Values from experiment

NaF (298 K) was studied experimentally, and its formation enthalpy equals -577 kJ/mol.

Nb2O5 (α, 298 K) was studied experimentally, and its formation enthalpy equals -1899.5 kJ/mol.